Experimental results

Measurements on V2O5 (298 K) yield a formation enthalpy of -1551.3 kJ/mol.
Measurements on Pr2O3 (Ia-3, C-type (bcc), 298.15 K) yield a formation enthalpy of -1827 kJ/mol.
Measurements on Al2O3(H2O)3 (P21/c, gibbsite, 298 K) yield a formation enthalpy of -2562.7 kJ/mol.
Measurements on CoFe2O4 (cubic, 298 K) yield a formation enthalpy of -1088.7 kJ/mol.
Measurements on U3O8 (α, 298 K) yield a formation enthalpy of -3574.8 kJ/mol.
Measurements on Mg5Al(AlSi3)O10(OH)8 (clinochlore, 14A, 298 K) yield a formation enthalpy of -8857 kJ/mol.
By experiment, one obtains for Na2SiO3 (298 K) a formation enthalpy of -1554.9 kJ/mol.